Researchers measured AuSn2 (ε, orthorhombic, incongruent) and found that its melting point is 309 °C.

Researchers measured Be12V and found that its melting point is 1700 °C.

When MgCl2(H2O)6 (incongruent) is measured, the melting point is 117 °C.

When Pd3Sb (β) is measured, the melting point is 1185 °C.

Researchers measured In3Sb2Se3Te3 (incongruent) and found that its melting point is 550 °C.

When Sb2Se3 (Pnma) is measured, the melting point is 615 °C.

Researchers measured Ca12Al14O33 (congruent, in air of ordinary humidity) and found that its melting point is 1395 °C.

Researchers measured NbC (cubic) and found that its melting point is 3608 °C.